compound	breakdown field (experimental) [MV/cm]
SiO2 (film, CVD from Si(OC2H5)4 at 700 C)	10
TiO2 (film, undoped, RF sputtered, slightly substoichiometric)	0.03
BaTiO3 (amorphous, film)	3.2
BeO (ceramic, substrate ceramic)	0.12